formula, source, Poisson's ratio
"AlSb (F-43m, zincblende)", measured, 0.33
Ti (single crystal or bulk), measured, 0.34
"Mo (Hill average from single-crystal stiffnesses, 300 K)", measured, 0.301
TiB2 (298 K), measured, 0.093
"SiC (ceramic, sintered, 3.16 g/cm3)", measured, 0.16
Zr (hexagonal), measured, 0.33
Be (polycrystal), measured, 0.048
Ag (>99% pure), measured, 0.37
"SiO2 (amorphous, from measured elastic constants)", measured, 0.17
"W0.733Re0.267 (polycrystal, bcc)", measured, 0.29
"MgAl2O4 (spinel, Raytran commercial grade)", measured, 0.26
"(ZrO2)0.88(Y2O3)0.12 (Fm-3m, fluorite, Hill average from single-crystal constants, 298 K)", measured, 0.314
Co58Ta7B35 (amorphous), measured, 0.315
"Ni (commercially pure nickel (Ni 200), 299 K)", measured, 0.29
"(Mg0.92Fe0.072)2SiO4 (olivine, Hill average of single-crystal constants, 298 K)", measured, 0.246
"Ti0.506Al0.494 (γ, 298 to 1208 K)", measured, 0.234
SiC, measured, 0.24
HfC (298 K), measured, 0.17
Ti3GeC2 (P63/mmc), measured, 0.19
"(ZrO2)0.97(Y2O3)0.03 (partially stabilized zirconia, 298 K)", measured, 0.31
Nb, measured, 0.38
"NbO2 (tetragonal, Hill average from single-crystal constants, 298 K)", measured, 0.318
"Al2O3 (ceramic, α, transparent, 99.9% pure)", measured, 0.205
Y2O3 (ceramic), measured, 0.296
"Ti (polycrystal, commercially pure, 99.5% Ti, annealed, 298 K)", measured, 0.34
"Ta4AlC3 (β, 413 MAX phase)", measured, 0.23
Pt0.899Ir0.101 (673 K), measured, 0.382
"Ag (Fm-3m, fcc, annealed)", measured, 0.37
"Si ((100) face, face is wafer orientation)", measured, 0.279
"Th (Fm-3m, polycrystal, fcc, derived from measured elastic moduli)", measured, 0.26
"SiC (ceramic, 1273 K)", measured, 0.157
"W0.75Re0.25 (annealed, 296 K)", measured, 0.3